ICl2AlCl4 (within ICl2+ cation, longer bond, for I-Cl) was studied experimentally, and its bond length equals 2.29 Å.